Laboratory data

- UAs2 (298 K): formation enthalpy (experimental) -252 kJ/mol
- XeF6 (solid): formation enthalpy (experimental) -370 kJ/mol
- CrSi (P213, B20, 298 K): formation enthalpy (experimental) -71.1 kJ/mol
- Sm(OH)3 (298.15 K): formation enthalpy (experimental) -1292 kJ/mol
- Sm14W4O33: formation enthalpy (experimental) -16863 kJ/mol
- Al2O3 (298 K): formation enthalpy (experimental) -1670.9 kJ/mol
- Pt(NH3)4Cl2: formation enthalpy (experimental) -725.5 kJ/mol
- Ca3Mg(SiO4)2 (merwinite, 298.15 K): formation enthalpy (experimental) -4536.2 kJ/mol